Values from experiment

| compound | thermal conductivity [W/(m K)], experimental |
|---|---|
| C (pyrolytic graphite, along c, 973 K) | 1.6 |
| Ho (polycrystal, 150 K) | 13.5 |
| UO2 (unirradiated, 1366 K) | 2.25 |
| Ge (n-type, resistivity 6.8e-7 ohm m, 300 K) | 64 |
| HfB2 (ceramic, hot-pressed at 2000 °C, no additive, 298 K) | 107 |
| KAlSi3O8 (polycrystal, orthoclase, average over crystal orientations, 298 K) | 2.31 |
| SiC (ceramic, 773 K) | 65 |
| K (278 K) | 97.1 |
| C (Fd-3m, diamond, high-pressure diamond) | 2000 |
| TiO2 (n-type, conducting thermoelectric material, 1000 K) | 3.4 |
| C (diamond, plasma CVD) | 400 |
| NbN0.75 (300 K) | 16 |
| SiO2 (amorphous, fused silica, 400 K) | 1.51 |
| Zn (solid at melting point, 692 K) | 90 |
| UO2 (ceramic, pellets, density 10.3-10.7 g/cm3, 2375 K) | 2.5 |
| Bi2Te3 (n-type, 3e17 cm-3 at 77 K, 80 K) | 6.4 |
| Ta (293 K) | 54.43 |
| Ni (973 K) | 71 |
| Ba8Ga16.6Sn29.4 (I-43m, clathrate-VIII, n-type, 150 K) | 1.2 |
| Tc (polycrystal, 600 K) | 49 |
| C (diamond, 200 K) | 4000 |
| Cu (99.95% pure) | 398 |
| Re (1000 K) | 44.7 |
| Al2O3 (ceramic, α) | 35.1 |